Reported measurements

CaCuSi4O10 (at 589 nm, along c) | lab-measured | refractive index 1.6053